{"formula": "TiCl3 (δ, for Ti-Cl)", "source": "measured", "bond length [Å]": 2.5}
{"formula": "ScN (Fm-3m, NaCl type (B1), for Sc-N)", "source": "measured", "bond length [Å]": 2.25}
{"formula": "NdB6 (Pm-3m, CaB6 type, between B6 octahedra, for B-B)", "source": "measured", "bond length [Å]": 1.642}
{"formula": "BaCdBi2 (I4/mmm, SrZnBi2 type, for Cd-Bi)", "source": "measured", "bond length [Å]": 3.04}
{"formula": "AgBiO3 (R-3, powder, ilmenite-type, shorter of two distances, for Ag-O, 296 K)", "source": "measured", "bond length [Å]": 2.356}
{"formula": "Nd0.8Sr0.2Mn0.8Co0.2O3 (Pnma, powder, orthorhombic perovskite, mixed Mn/Co site to O2, mean, sol-gel sample, for Mn-O)", "source": "measured", "bond length [Å]": 1.967}
{"formula": "Ca3Si2O10H6 (afwillite, Si(2)-O(3), for Si-O)", "source": "measured", "bond length [Å]": 1.61}
{"formula": "TiO2 (P42/mnm, rutile, for Ti-O, 573 K)", "source": "measured", "bond length [Å]": 1.954}
{"formula": "TaS3 (monoclinic, intermediate of three S-S pair distances, for S-S)", "source": "measured", "bond length [Å]": 2.105}
{"formula": "Na3Mg2P5O16 (mean over all PO4 tetrahedra, for P-O)", "source": "measured", "bond length [Å]": 1.538}
{"formula": "YMnO3 (hexagonal, apical Mn-O2, shortest, for Mn-O, 298 K)", "source": "measured", "bond length [Å]": 1.865}
{"formula": "Al0.015V0.985O2 (T (triclinic), short distance in V(2) chain, for V-V, 173 K)", "source": "measured", "bond length [Å]": 2.747}
{"formula": "W5Si3 (I4/mcm, W5Si3 type, tI32, for Si-Si)", "source": "measured", "bond length [Å]": 2.485}
{"formula": "Ti2O3 (R-3c, corundum, shortest Ti-Ti pair, across shared octahedral face, for Ti-Ti, along c, 621 K)", "source": "measured", "bond length [Å]": 2.69}
{"formula": "PtP2 (Pa-3, pyrite type, for P-P, 298 K)", "source": "measured", "bond length [Å]": 2.22}
{"formula": "GaN (P63mc, wurtzite, for Ga-N, 300 K)", "source": "measured", "bond length [Å]": 1.95}
{"formula": "PdSb (P63/mmc, NiAs type, for Pd-Sb)", "source": "measured", "bond length [Å]": 2.73}
{"formula": "K (Im-3m, bcc, for K-K)", "source": "measured", "bond length [Å]": 4.52}
{"formula": "SiO2 (amorphous, film, thermal oxide, for Si-O)", "source": "measured", "bond length [Å]": 1.62}
{"formula": "V3Ga (Pm-3n, A15, for V-V)", "source": "measured", "bond length [Å]": 2.4}
{"formula": "Tc (cph, for Tc-Tc)", "source": "measured", "bond length [Å]": 2.7}
{"formula": "MnCl2(H2O)4 (water H2O(2), second H, for O-H)", "source": "measured", "bond length [Å]": 0.968}
{"formula": "BaTiO3 (P4mm, tetragonal, shortest Ti-O distance, for Ti-O)", "source": "measured", "bond length [Å]": 1.86}
{"formula": "Gd10Cl17C4 (for C-C)", "source": "measured", "bond length [Å]": 1.45}